[experimental] Cu2S (P21/c, low chalcocite, shortest Cu-Cu contact, for Cu-Cu): bond length = 2.52 Å
[experimental] FePO4 (P3121, berlinite type, for Fe-O): bond length = 1.853 Å
[experimental] MoO3 (Pnma, orthorhombic layer structure, Pbnm, shortest of several unequal Mo-O distances, for Mo-O, 298 K): bond length = 1.671 Å
[experimental] Cs6Mo24S26 (R-3, within Mo(3) triangle, for Mo-Mo): bond length = 2.663 Å
[experimental] Cu2P4O12 (C2/c, mean M-O distance, first of two six-coordinated cation sites, for Cu-O): bond length = 2.09 Å
[experimental] La2Ca2MnO7 (for Mn-O): bond length = 1.909 Å
[experimental] Ba0.995La0.00333TiO3 (Ti-O2 bond, for Ti-O): bond length = 2 Å
[experimental] NaHF2 (deuterated (NaDF2), F...F distance across hydrogen bond, for F-F): bond length = 2.265 Å
[experimental] Sr2CrO4 (average in tetrahedron T1, for Cr-O): bond length = 1.8 Å
[experimental] (NH4)2MnCl6 (Fm-3m, K2PtCl6 type, for Mn-Cl): bond length = 2.239 Å
[experimental] TlSbTe2 (R-3m, for Tl-Te): bond length = 3.3 Å
[experimental] FeTe (P63/mmc, NiAs type, for Fe-Te): bond length = 2.61 Å
[experimental] LiNi0.75Co0.15Mn0.1O2 (R-3m, 3a site, average over mixed cations, for Mn-O): bond length = 1.9764 Å
[experimental] MnTe (Fm-3m, NaCl type (B1), for Mn-Te): bond length = 3.013 Å
[experimental] NaGdF4 (P-6, hexagonal β, Gd on site 1a, three nearest F, for Gd-F): bond length = 2.345 Å
[experimental] Na3H5(SeO4)4 (O acting as H-bond acceptor, for Se-O): bond length = 1.623 Å
[experimental] K0.26WO3 (P63, hexagonal tungsten bronze, shortest W-O distance, for W-O): bond length = 1.835 Å
[experimental] TcOF4 (P63/m, trimeric form, for Tc-O): bond length = 1.66 Å
[experimental] Na7F(AsO4)2(H2O)19 (Fd-3c, for Na-F): bond length = 2.42 Å
[experimental] Rh2O3 (R-3c, corundum, mean M-O distance, six-coordinate metal, for Rh-O): bond length = 2.03 Å
[experimental] Ta2C (P-3m1, powder, anti-CdI2 type, for Ta-C): bond length = 2.19 Å
[experimental] KPbBr3(H2O) (Cmc21, for K-O): bond length = 2.79 Å
[experimental] PuGe3 (Pm-3m, AuCu3 type, for Pu-Ge): bond length = 2.99 Å
[experimental] N4P4Cl8 (K form, exocyclic bond, for P-Cl): bond length = 1.991 Å